Laboratory data

| compound | activation energy of ionic conduction [eV], measured |
|---|---|
| H2Sb4O11(H2O)2 (protonic conduction, ion-exchanged material, for H) | 0.69 |
| LiI (polycrystal, for Li) | 0.43 |
| La0.25Na0.20Li0.05NbO3 (perovskite, nominal composition, for Li) | 0.35 |
| TlCl (403 to 663 K) | 0.72 |
| LiNbO3 (stoichiometric, in 1 atm O2, above 700 C, for Li) | 2.12 |
| La0.8Sr0.2Ga0.8Mg0.2O2.8 (for O) | 0.55 |
| HgI2 (polycrystal, β, 365 to 398 K) | 0.96 |
| Pb0.91Y0.09SnF4.09 (polycrystal, above the inflection at 435-475 K, from σT Arrhenius plot, for F) | 0.3 |
| Gd0.2Ce0.8O1.9 (for O, 1123 to 1273 K) | 0.86 |
| Li3N (P6/mmm, for Li) | 0.3 |
| Cu1.85Li0.15S (superionic, total ionic conduction, mixed Cu and Li cations, 628 K) | 0.45 |
| SiO2 (amorphous, film, activation of ion drift mobility, dry oxide, for Na) | 0.66 |
| Ag2HgI4 (α, 323 to 366 K) | 0.37 |
| La9.33Si6O26 (ceramic, apatite, total conductivity (grain plus grain boundary), low-density sintered, for O) | 0.734 |
| Li78Ge11S61 (amorphous, film, 78Li2S-22GeS2 glass, pulsed laser deposited, for Li) | 0.44 |
| Li2ZrO3 (for Li) | 0.91 |
| CdF2 (Li-doped, extrinsic, association region, for F) | 0.715 |
| Zr0.85Mn0.15O1.85 (ceramic, cubic, from total conductivity in air, sigma T fit, for O, 673 to 1273 K) | 0.86 |
| SrF2 (from sigma T fit, 973 to 1283 K) | 2.14 |
| Li9.54Si1.74P1.44S11.7Cl0.3 (for Li) | 0.23 |
| KH2PO4 (Cr2O7 doped, for H) | 0.53 |
| Na2SiS3 (amorphous, melt-quenched glass, for Na) | 0.43 |
| Ca3(VO4)2 (total conductivity in air, ionic transference number about 0.90, for O, 923 to 1223 K) | 1.05 |
| HClO4(H2O)5.5 (solid, for H, 120 to 165 K) | 0.48 |